Ti0.8672Mo0.1145Zr0.0183 (Im-3m, bcc, ternary interdiffusion, main coefficient MoMo, Ti as solvent, for Mo, 1373 K) was studied experimentally, and its diffusion coefficient equals 2.31e-10 cm²/s.
CdS (approximate value, for Na, 1073 K) was studied experimentally, and its diffusion coefficient equals 3e-07 cm²/s.
As measured, Si (intrinsic diffusion, for B, 1373 K) is found to have a diffusion coefficient of 1.8e-13 cm²/s.
As measured, SiC (for B, 2573 K) is found to have a diffusion coefficient of 5e-10 cm²/s.
As measured, Si (substitutional impurity, for B, 1273 K) is found to have a diffusion coefficient of 1.7e-14 cm²/s.
As measured, C (diamond, boron-doped, [B] = 5e20 cm-3, erfc profile fit, for H, 973 K) is found to have a diffusion coefficient of 1.1e-12 cm²/s.
AgBr (0.6-1 mol% Cd, for Cd, 622 K) was studied experimentally, and its diffusion coefficient equals 1.3e-07 cm²/s.
As measured, Si (for As, 1373 K) is found to have a diffusion coefficient of 3e-14 cm²/s.
WO3 (film, chemical diffusion coefficient, electrodeposited film, for Li) was studied experimentally, and its diffusion coefficient equals 2e-11 cm²/s.
CdS (fast component of two-section profile, S-rich, [In] 2.5e17 to 2.5e18 cm-3, for In, 1083 K) was studied experimentally, and its diffusion coefficient equals 1.8e-10 cm²/s.
SrTiO3 (chemical diffusion coefficient of oxygen vacancies, Fe-doped, acceptors 5.6e18 cm-3, for O, 1023 K) was studied experimentally, and its diffusion coefficient equals 8e-05 cm²/s.
Fe (22 at% Ni, for Ni, 1473 K) was studied experimentally, and its diffusion coefficient equals 9.3e-11 cm²/s.
Zn (at 0.90 of melting temperature, for Zn) was studied experimentally, and its diffusion coefficient equals 2.2e-09 cm²/s.
As measured, GaN (Mg+N implanted, gyrotron anneal only, 500 nm below Matano plane, for Mg, 1773 K) is found to have a diffusion coefficient of 1.2e-12 cm²/s.
Si (enhanced, within heavily arsenic-doped layer, N2 + 0.5% O2 anneal, for P, 1173 K) was studied experimentally, and its diffusion coefficient equals 5e-14 cm²/s.
Cr2O3 (lattice diffusion, in air, oxygen activity 0.2, for Cr, 1373 K) was studied experimentally, and its diffusion coefficient equals 1.2e-16 cm²/s.
As measured, Si (for Al, 1573 K) is found to have a diffusion coefficient of 7.1e-11 cm²/s.
CuI (γ, interdiffusion, about 5 mol% concentration difference, for Ag, 621 K) was studied experimentally, and its diffusion coefficient equals 1.2e-06 cm²/s.
As measured, Si (for P, 1373 K) is found to have a diffusion coefficient of 3.3e-13 cm²/s.
As measured, Ti0.965V0.035 (β, partial coefficient in chemical diffusion, for V, 1523 K) is found to have a diffusion coefficient of 1.49e-08 cm²/s.
Fe0.087Mn2.913O4 (spinel, self-diffusion, in air, for Fe, 1593 K) was studied experimentally, and its diffusion coefficient equals 3.4e-10 cm²/s.
As measured, Cu2O (polycrystal, tracer, oxygen pressure 1 atm, for Cu, 1273 K) is found to have a diffusion coefficient of 3.2e-08 cm²/s.
C (Fd-3m, diamond, effective, deuterium from remote DC plasma, 2e16 cm-3 boron, high-pressure synthetic, for H, 673 K) was studied experimentally, and its diffusion coefficient equals 4.7e-13 cm²/s.
Zn0.19Ni0.43Cu0.38 (fcc, main ternary interdiffusion coefficient, Cu solvent-fixed frame, for Zn, 1048 K) was studied experimentally, and its diffusion coefficient equals 5.1e-11 cm²/s.
As measured, Si (amorphous, film, hydrogenated a-Si:H, glow discharge deposited, for Fe, 673 K) is found to have a diffusion coefficient of 2e-15 cm²/s.
As measured, AgBr (average over 2-4 mol% Pb2+, for Pb, 623 K) is found to have a diffusion coefficient of 1.2e-07 cm²/s.
As measured, VH0.62 (film, hydrogen in vanadium film at H/V = 0.62, corrected for leakage into Y indicator layer, for H, 473 K) is found to have a diffusion coefficient of 1.2e-05 cm²/s.
As measured, GaAs (self-diffusion, near the melting point, for As) is found to have a diffusion coefficient of 2e-12 cm²/s.
As measured, Pb (starting concentration 1.9 at% Mg, for Mg, 493 K) is found to have a diffusion coefficient of 1.2e-10 cm²/s.
As measured, Au (chemical diffusion, initial 15.0 at% Ni, for Ni, 1276 K) is found to have a diffusion coefficient of 6.9e-09 cm²/s.
KAlSi3O8 (orthoclase, natural Or94 grains in alkali salt fluid, cylindrical model, for K, 973 K) was studied experimentally, and its diffusion coefficient equals 7.8e-15 cm²/s.
Fe (Im-3m, α, for N, 973 K) was studied experimentally, and its diffusion coefficient equals 4.4e-07 cm²/s.